Researchers measured BaCoFe17O27 (W-type, uniaxial Ku1, 293 K) and found that its magnetic anisotropy constant is 0.021 MJ/m³.

When Co0.0225Mg0.75Mn0.53Fe1.71O3.9825 (Fd-3m, spinel, K1, 88 K) is measured, the magnetic anisotropy constant is 0.0189 MJ/m³.